{"formula": "Pd0.998Fe0.002 (approximate, hydrogen-free)", "source": "experimental", "Curie temperature [K]": 2.5}